gallium monoselenide (GaSe)
Bandgap: 2.05 eV

Li₂Ga₂GeS₆
Bandgap: 3.51 eV